Laboratory data

As measured, SrBr2 (tetragonal, 298 K) is found to have a density of 4.216 g/cm³.
As measured, Cu2ZnGeS4 (I-42m, stannite, 300 K) is found to have a density of 4.354 g/cm³.
K2PtCl4 (tetragonal) was studied experimentally, and its density equals 3.382 g/cm³.
As measured, Sb2O3 (powder, pigment, specific gravity) is found to have a density of 5.75 g/cm³.
As measured, Na2BeF4 (α (hexagonal)) is found to have a density of 2.6 g/cm³.
Na2CrOH(CrO4)2 (P21/m, X-ray density) was studied experimentally, and its density equals 3.19 g/cm³.
As measured, LaC2 (tetragonal) is found to have a density of 5.25 g/cm³.
CaMg(SiO3)2 (C2/c, diopside, 298 K) was studied experimentally, and its density equals 3.277 g/cm³.